PtCo is a metal, with no band gap.

Cobalt phosphosulfide (CoPS) has a band gap of 0.4 eV.

TiCo is a metallic conductor, and has no band gap.

Dimagnesium cobalt pentahydride (Mg₂CoH₅) ($E_g$ = 2.0 eV) is a semiconductor.